Q: What formation enthalpy has been measured for Mn0.37Si0.63 (298 K)?
A: -6.7 kcal/mol.

Task: give the experimental result for CrCl3 (298 K).
Answer: formation enthalpy -133 kcal/mol

Task: give the experimental result for ZrSi (298 K).
Answer: formation enthalpy -35.4 kcal/mol

Task: give the experimental result for Cs2O (298 K).
Answer: formation enthalpy -82.1 kcal/mol